Reported measurements

## Al (313 K)
Experimental results
linear thermal expansion coefficient: 23.13 10⁻⁶/K

## MgAl2O4 (Fd-3m, spinel, 273 to 1473 K)
Experimental results
linear thermal expansion coefficient: 8.9 10⁻⁶/K

## Y3Al5O12 (Ia-3d, garnet, Nd-doped laser crystal, along [100], 273 to 523 K)
Experimental results
linear thermal expansion coefficient: 8.2 10⁻⁶/K

## Te (cast, 313 K)
Experimental results
linear thermal expansion coefficient: 16.75 10⁻⁶/K

## Al (293 to 573 K)
Experimental results
linear thermal expansion coefficient: 25.45 10⁻⁶/K

## Ti2AlN (hexagonal H phase, along a)
Experimental results
linear thermal expansion coefficient: 10.3 10⁻⁶/K

## SiC (ceramic, sintered with B, 3.10 g/cm3, 293 to 1273 K)
Experimental results
linear thermal expansion coefficient: 4.9 10⁻⁶/K

## GaAs (400 K)
Experimental results
linear thermal expansion coefficient: 6.23 10⁻⁶/K

## K (300 K)
Experimental results
linear thermal expansion coefficient: 79.6 10⁻⁶/K

## BeO (300 K)
Experimental results
linear thermal expansion coefficient: 4.7 10⁻⁶/K

## ZrC (mean over a temperature range)
Experimental results
linear thermal expansion coefficient: 6.9 10⁻⁶/K

## Cu0.58Ni0.42 (mean coefficient, 273 to 373 K)
Experimental results
linear thermal expansion coefficient: 15.2 10⁻⁶/K